Experimental results

formula, source, optical gap [eV]
"LiNbO3 (approximate, absorption edge near 320 nm, undoped, unreduced, 298 K)", measured, 3.9
"Bi2MoO6 (orthorhombic Aurivillius, approximate)", measured, 2.7
"Zn0.9Ni0.1O (film, nominal 10% Ni doping, Tauc plot)", measured, 3.19
"Bi4NbO8Cl (Sillén–Aurivillius perovskite, n = 1)", measured, 2.4